Values from experiment

composition	unit cell (lab-measured)
Pd16S7 (powder, cubic, nominal Pd2.2S)	a = 8.93 Å
Fe3GeC0.45 (Pm-3m, perovskite)	a = 3.66 Å
NH4ReO4 (I41/a, scheelite)	a = 5.871 Å, c = 12.942 Å
Pb10Te6O20(OH)14(SO4)(H2O)5 (schieffelinite, orthorhombic)	c = 10.503 Å